Experimental results

Measurements on MgAl2O4 (Fd-3m, ceramic, spinel, 1473 K) yield a thermal conductivity of 5.4 W/(m K).
By experiment, one obtains for Pb (573 K) a thermal conductivity of 31 W/(m K).
Measurements on Sn (473 K) yield a thermal conductivity of 57 W/(m K).
By experiment, one obtains for Hg (solid, 229 K) a thermal conductivity of 27.6 W/(m K).
Measurements on Al2O3 (R-3c, ceramic, α, 99.5% purity commercial ceramic) yield a thermal conductivity of 35 W/(m K).
Measurements on AlN (ceramic, sintered 24 h at 1900 C with Y2O3, grain boundary phase eliminated, 0.04 wt% O, 293 K) yield a thermal conductivity of 254 W/(m K).
Measurements on Ag (273 K) yield a thermal conductivity of 418.7 W/(m K).
Measurements on UO2 (at theoretical density, 1523 K) yield a thermal conductivity of 2.6 W/(m K).
Measurements on MgO (smoothed by polynomial fit, 298 K) yield a thermal conductivity of 49.286 W/(m K).
Measurements on TaBe12 (tetragonal, 1144 K) yield a thermal conductivity of 19 W/(m K).
By experiment, one obtains for NbC0.908 (293 K) a thermal conductivity of 11.2 W/(m K).
By experiment, one obtains for Ge (298 K) a thermal conductivity of 60.47 W/(m K).
By experiment, one obtains for IrSb3 (Im-3, skutterudite, lattice part, approximate, 298 K) a thermal conductivity of 16 W/(m K).
By experiment, one obtains for MgAl2O4 (ceramic, spinel, sintered, 3-10% porosity, 1273 K) a thermal conductivity of 5.44 W/(m K).
Measurements on Cu (film, metallisation layer, typical value) yield a thermal conductivity of 350 W/(m K).
Measurements on Yb3Al5O12 (1400 K) yield a thermal conductivity of 2.05 W/(m K).
Measurements on Al6Si2O13 (mullite, 1273 K) yield a thermal conductivity of 3.43 W/(m K).
Measurements on Al (Fm-3m, fcc) yield a thermal conductivity of 226 W/(m K).
Measurements on Si3N4 (ceramic, hot-pressed, 0% open porosity, 373 K) yield a thermal conductivity of 40 W/(m K).
By experiment, one obtains for B4C (373 K) a thermal conductivity of 30 W/(m K).
By experiment, one obtains for TiO2 (rutile, along a, 422 K) a thermal conductivity of 5.54 W/(m K).
Measurements on AgInTe2 (I-42d, chalcopyrite) yield a thermal conductivity of 1.55 W/(m K).
By experiment, one obtains for Ni (1273 K) a thermal conductivity of 77.9 W/(m K).
Measurements on ThO2 (1273 K) yield a thermal conductivity of 2.9 W/(m K).